Laboratory data

compound & method & cohesive energy [eV per atom] \\
\hline
Fe (sublimation enthalpy) & experiment & 4.13 \\
Co (0 K) & experiment & 4.39 \\
KCl (fcc) & experiment & 3.23 \\
Ac (Fm-3m, fcc) & experiment & 4.25 \\
Cr (sublimation energy at 0 K, 0 K) & experiment & 3.88 \\
CaF2 & experiment & 5.36 \\
KAlSi2O6 (leucite, 298 K) & experiment & 5.7718 \\
I (at 298.15 K or melting point, whichever is lower) & experiment & 1.11 \\
Ar (solid, heat of sublimation) & experiment & 0.083 \\
Fe (sublimation energy) & experiment & 4.2 \\
Sm (heat of sublimation at 298 K, 298 K) & experiment & 2.17 \\
Ga & experiment & 2.81 \\
Rb & experiment & 0.85 \\
As (sublimation energy) & experiment & 3 \\
W (0 K) & experiment & 8.66 \\
Co (hcp, heat of sublimation) & experiment & 4.4 \\
Nd (P63/mmc, dhcp) & experiment & 3.3 \\
Fe (heat of sublimation at 25 C, 298 K) & experiment & 4.2 \\
Cr2O3 & experiment & 5.54 \\
Rh (heat of sublimation at 298 K, 298 K) & experiment & 5.77 \\
F2 (solid, at melting point, not 0 K) & experiment & 0.87 \\
InN (P63mc, wurtzite) & experiment & 3.86 \\
Ag (sublimation energy) & experiment & 2.9 \\
Mo (heat of sublimation at 300 K, 300 K) & experiment & 6.83 \\